Experimental results

[experimental] H6K3Al5(PO4)8(H2O)13 (at 589 nm, francoanellite, in the basal plane): refractive index = 1.51
[experimental] Li2BeSiO4 (Pc, at 589 nm, liberite, greatest principal value): refractive index = 1.638